Laboratory data

As measured, GaP (isoelectronic electron trap on P site, approximate, for N) is found to have a defect level below the conduction band of 10 meV.